As measured, K9Na15Al8F48 is found to have a melting point of 945 °C. ScPO4 was studied experimentally, and its melting point equals 1780 °C.